[experimental] KCl ((100) face, in air, 298 K): surface energy = 0.1 J/m²